Reported measurements

Q: What Young's modulus has been measured for Cu (polycrystal, tube, 291 K)?
A: 125.03 GPa.

Task: give the experimental result for Al2O3 (ceramic, 99% purity, sintered, about 96% dense).
Answer: Young's modulus 359 GPa

Q: What Young's modulus has been measured for Sc (296 K)?
A: 75.5 GPa.

Q: What Young's modulus has been measured for Al2O3 (R-3c, corundum)?
A: 400 GPa.

Q: What Young's modulus has been measured for Cr (wire)?
A: 290 GPa.

Task: give the experimental result for Al12Mg17 (β, precipitate in AZ 61 alloy, 4 mN peak load).
Answer: Young's modulus 75.8 GPa

Task: give the experimental result for Si3N4 (ceramic, commercial sintered grade AS800, 298 K).
Answer: Young's modulus 309 GPa

Task: give the experimental result for W (bcc, along [111]).
Answer: Young's modulus 389 GPa

Q: What Young's modulus has been measured for Al2O3 (R-3c, corundum (ruby), Cr-doped (ruby))?
A: 405 GPa.

Q: What Young's modulus has been measured for Cu (along [100])?
A: 67.015 GPa.

Task: give the experimental result for C (Fd-3m, diamond, diamond plate).
Answer: Young's modulus 1250 GPa

Q: What Young's modulus has been measured for SiO2 (amorphous, film, wet thermal oxide on Si)?
A: 77 GPa.